Measured properties

- (ZrO2)0.92(Y2O3)0.08 (ceramic, 8 mol% yttria-stabilised zirconia, 293 to 1273 K): linear thermal expansion coefficient (experimental) 11 10⁻⁶/K
- NaPO3 (polyphosphate): linear thermal expansion coefficient (experimental) 34 10⁻⁶/K
- U0.80Pu0.20O2 (same for Pu fraction 0.10-0.30, 300 K): linear thermal expansion coefficient (experimental) 9.8 10⁻⁶/K
- Be (nominal average): linear thermal expansion coefficient (experimental) 12 10⁻⁶/K
- Mn3Cu0.53Ge0.47N (polycrystal, antiperovskite, maximum magnitude, at magnetic transition, 200 to 233 K): linear thermal expansion coefficient (experimental) -93 10⁻⁶/K
- Cu (82 to 289 K): linear thermal expansion coefficient (experimental) 14 10⁻⁶/K
- BN (ceramic, hot-pressed, density 2.12 g/cm3, may contain B2O3 flux, along perpendicular to pressing direction, 298 to 973 K): linear thermal expansion coefficient (experimental) 0.89 10⁻⁶/K
- CaF2 (ceramic): linear thermal expansion coefficient (experimental) 19 10⁻⁶/K
- VC (297 to 2198 K): linear thermal expansion coefficient (experimental) 6.8 10⁻⁶/K
- CsCl (cubic): linear thermal expansion coefficient (experimental) 45 10⁻⁶/K
- Be (along fiber axis, 298 K): linear thermal expansion coefficient (experimental) 12 10⁻⁶/K
- TiC0.921 (298 to 1121 K): linear thermal expansion coefficient (experimental) 7.6 10⁻⁶/K
- Be (along c, 293 to 923 K): linear thermal expansion coefficient (experimental) 13 10⁻⁶/K
- Mo (300 K): linear thermal expansion coefficient (experimental) 4.8 10⁻⁶/K
- Ta2Be17 (polycrystal, 300 to 1755 K): linear thermal expansion coefficient (experimental) 16 10⁻⁶/K
- GaN (Si-doped, along [10-10], 298 to 573 K): linear thermal expansion coefficient (experimental) 5.1 10⁻⁶/K
- Yb (mean value): linear thermal expansion coefficient (experimental) 25 10⁻⁶/K
- SiO2 (amorphous, fused quartz glass): linear thermal expansion coefficient (experimental) 0.6 10⁻⁶/K
- Al6Si2O13 (273 to 373 K): linear thermal expansion coefficient (experimental) 3.8 10⁻⁶/K
- NbB2 (along c, 300 to 1000 K): linear thermal expansion coefficient (experimental) 9.2 10⁻⁶/K
- Al2O3 (ceramic, 293 to 373 K): linear thermal expansion coefficient (experimental) 4.6 10⁻⁶/K
- ZnAl2O4 (spinel, 1073 K): linear thermal expansion coefficient (experimental) 8.7 10⁻⁶/K
- Al3.92Cr0.50Si1.58O9.79 (mullite, about 10 wt% Cr2O3, along c, 573 to 1273 K): linear thermal expansion coefficient (experimental) 5.2 10⁻⁶/K
- CeO2 (298 to 1173 K): linear thermal expansion coefficient (experimental) 12 10⁻⁶/K
- Sn (gray, 110 to 255 K): linear thermal expansion coefficient (experimental) 5.4 10⁻⁶/K
- Au (1000 K): linear thermal expansion coefficient (experimental) 19 10⁻⁶/K
- CaSrZr8(PO4)12 (ceramic, NZP type, bulk, 298 to 773 K): linear thermal expansion coefficient (experimental) 1.4 10⁻⁶/K
- CaLa18S28 (I-43d, ceramic, Th3P4 type, 90 La2S3:10 CaS composition, 293 to 673 K): linear thermal expansion coefficient (experimental) 15 10⁻⁶/K
- Cu (electrolytic, hard-drawn, 293 K): linear thermal expansion coefficient (experimental) 17 10⁻⁶/K
- ScVO4 (I41/amd, zircon, along c, 293 to 1473 K): linear thermal expansion coefficient (experimental) 13 10⁻⁶/K
- Rh (fcc, 294 K): linear thermal expansion coefficient (experimental) 8.1 10⁻⁶/K
- KNbO3 (mean linear coefficient, 473 to 673 K): linear thermal expansion coefficient (experimental) 6 10⁻⁶/K